Measured properties

- CdSe (self-diffusion, Cd-saturated, for Cd, 823 to 1151 K): diffusion prefactor D0 (measured) 0.092 cm²/s
- Ge (for Au): diffusion prefactor D0 (measured) 12.6 cm²/s
- Ni (for Co, 1021 to 1465 K): diffusion prefactor D0 (measured) 0.75 cm²/s
- Pd (Fm-3m, fcc, dilute concentration, for D): diffusion prefactor D0 (measured) 0.0017 cm²/s
- Bi2Te3 (imperfect crystals, for Sn, along c, 533 to 773 K): diffusion prefactor D0 (measured) 3e-08 cm²/s
- Si (intrinsic, neutral-vacancy term, for Ga): diffusion prefactor D0 (measured) 0.37 cm²/s
- Ti (dilute, for Ni, 1203 to 1523 K): diffusion prefactor D0 (measured) 0.0092 cm²/s
- Si (substitutional C, effective diffusivity from C indiffusion, for C): diffusion prefactor D0 (measured) 1.9 cm²/s